formula, source, unit cell
La(NO3)3(H2O)6 (triclinic), experimental, "a = 8.924 Å, b = 10.711 Å, c = 6.65 Å"
Na2K2P4O12(H2O)2 (triclinic form I), experimental, "a = 11.366 Å, b = 7.908 Å, c = 7.929 Å"
SbSI (orthorhombic), experimental, "a = 8.58 Å, b = 10.17 Å, c = 4.14 Å"
K1.6Li0.3Al10.7O17 (β''-alumina), experimental, "a = 5.6 Å, c = 34.126 Å"
"I (orthorhombic, 110 K)", experimental, "a = 7.136 Å, b = 4.686 Å, c = 9.784 Å"
K2Hg6S7 (tetragonal), experimental, "a = 13.805 Å, c = 4.08 Å"
CaC2 (C11 type), experimental, "a = 3.88 Å, c = 6.38 Å"
"CoAl2O4 (Fd-3m, spinel)", experimental, a = 8.11 Å
Cs2MnF5(H2O) (298 K), experimental, a = 9.727 Å
"PbYb0.5Ta0.5O3 (perovskite, cubic or pseudocubic cell)", experimental, a = 4.14 Å
"Zr0.7Hf0.3MgMo3O12 (powder, orthorhombic, 298 K)", experimental, "a = 9.579 Å, b = 9.496 Å, c = 13.182 Å"
Mg2Si (300 K), experimental, a = 6.338 Å
"Ag2Se (Pn-3m, high-temperature naumannite)", experimental, a = 4.98 Å
LiNO3 (R-3c), experimental, "a = 4.692 Å, c = 15.22 Å"
"CaMnSiO4 (glaucochroite (olivine), 298 K)", experimental, "a = 4.91 Å, b = 11.15 Å, c = 6.49 Å"
"In (face-centered tetragonal, face-centred tetragonal cell)", experimental, "a = 4.556 Å, c = 4.934 Å"
VB (CrB type), experimental, c = 3 Å
"Li0.75Zn0.2Ti0.2V0.25Fe1.6O4 (Fd-3m, ceramic, spinel)", experimental, a = 8.357 Å
"LiTlO2 (I41/amd, β, tetragonal α-LiFeO2 type)", experimental, "a = 4.547 Å, c = 9.255 Å"
"NH4H2AsO4 (I-42d, H2_2 (KH2PO4 type))", experimental, "a = 7.72 Å, c = 7.76 Å"
BaTi2O5 (monoclinic), experimental, "a = 16.91 Å, b = 3.94 Å"
"CoS (P63/mmc, NiAs type)", experimental, "a = 3.383 Å, c = 5.197 Å"
"RhS2 (Pa-3, pyrite)", experimental, a = 5.585 Å
CuHo3SiS7 (hexagonal), experimental, a = 9.81 Å